Task: give the experimental result for AuCu (tP4).
Answer: unit cell a = 3.97 Å